Task: give the experimental result for SiC (ceramic, direct-sintered, density 3.15 g/cm3, 298 K).
Answer: linear thermal expansion coefficient 2.1 10⁻⁶/K

Task: give the experimental result for Bi (along a, 200 K).
Answer: linear thermal expansion coefficient 11 10⁻⁶/K

Q: What linear thermal expansion coefficient has been measured for Pu (γ, along b, 483 to 583 K)?
A: 40 10⁻⁶/K.

Q: What linear thermal expansion coefficient has been measured for Al (polycrystal, commercial purity, 99+% Al, annealed, 273 to 373 K)?
A: 24 10⁻⁶/K.

Q: What linear thermal expansion coefficient has been measured for Tb (along a, 297 K)?
A: 9.3 10⁻⁶/K.

Q: What linear thermal expansion coefficient has been measured for Si3N4 (ceramic, mean up to about 1000 C)?
A: 3 10⁻⁶/K.

Task: give the experimental result for In2O3 (Ia-3, cubic bixbyite, from lattice parameter, relative to room temperature).
Answer: linear thermal expansion coefficient 8.7 10⁻⁶/K

Task: give the experimental result for NaI (Fm-3m, NaCl structure, 283 K).
Answer: linear thermal expansion coefficient 45 10⁻⁶/K

Q: What linear thermal expansion coefficient has been measured for Cu (273 to 373 K)?
A: 17 10⁻⁶/K.

Task: give the experimental result for MgO (298 to 773 K).
Answer: linear thermal expansion coefficient 13 10⁻⁶/K

Q: What linear thermal expansion coefficient has been measured for CaF2 (approximate, 250 K)?
A: 18 10⁻⁶/K.

Task: give the experimental result for TaN (7.8% porosity, 293 to 973 K).
Answer: linear thermal expansion coefficient 3.6 10⁻⁶/K

Task: give the experimental result for Ti (polycrystal, commercially pure, typical mean, 273 to 588 K).
Answer: linear thermal expansion coefficient 9.2 10⁻⁶/K

Task: give the experimental result for U2O(PO4)2 (mean linear).
Answer: linear thermal expansion coefficient -1.4 10⁻⁶/K

Task: give the experimental result for Mo (nominal value of certified reference material, 293 K).
Answer: linear thermal expansion coefficient 5 10⁻⁶/K

Q: What linear thermal expansion coefficient has been measured for Mg2SiO4 (forsterite, 273 to 1698 K)?
A: 11 10⁻⁶/K.

Q: What linear thermal expansion coefficient has been measured for ZrO2 (monoclinic, along a, 300 to 777 K)?
A: 7.5 10⁻⁶/K.

Task: give the experimental result for MgAl2O4 (spinel).
Answer: linear thermal expansion coefficient 7.8 10⁻⁶/K

Q: What linear thermal expansion coefficient has been measured for U (γ, 1200 K)?
A: 21 10⁻⁶/K.

Q: What linear thermal expansion coefficient has been measured for Fe (573 K)?
A: 15 10⁻⁶/K.

Task: give the experimental result for Si3N4 (ceramic, typical structural ceramic, 293 to 673 K).
Answer: linear thermal expansion coefficient 3.2 10⁻⁶/K

Task: give the experimental result for GeO2 (P42/mnm, tetragonal, directional average, 300 K).
Answer: linear thermal expansion coefficient 4.5 10⁻⁶/K

Q: What linear thermal expansion coefficient has been measured for Ce (polycrystal, γ, 298 K)?
A: 6.3 10⁻⁶/K.

Q: What linear thermal expansion coefficient has been measured for BaB6 (Pm-3m, CaB6 type, mean value)?
A: 6.8 10⁻⁶/K.

Task: give the experimental result for Mo (298 to 1366 K).
Answer: linear thermal expansion coefficient 5.9 10⁻⁶/K

Task: give the experimental result for Mg2Al4Si5O18 (P6/mcc, α (indialite, high cordierite), hexagonal, 273 to 1073 K).
Answer: linear thermal expansion coefficient 1 10⁻⁶/K

Task: give the experimental result for C (Fd-3m, diamond, 303 K).
Answer: linear thermal expansion coefficient 1 10⁻⁶/K

Q: What linear thermal expansion coefficient has been measured for LiB3O5 (along a, 573 K)?
A: 98 10⁻⁶/K.

Q: What linear thermal expansion coefficient has been measured for BeO (373 K)?
A: 5.5 10⁻⁶/K.

Q: What linear thermal expansion coefficient has been measured for Y3Fe4.7Al0.3O12 (polycrystal, garnet, 298 K)?
A: 8 10⁻⁶/K.

Task: give the experimental result for C (Fd-3m, diamond, mean linear coefficient, 273 to 373 K).
Answer: linear thermal expansion coefficient 1.3 10⁻⁶/K

Task: give the experimental result for ThO2 (mean from room temperature to an upper limit within 1205-1508 C).
Answer: linear thermal expansion coefficient 9 10⁻⁶/K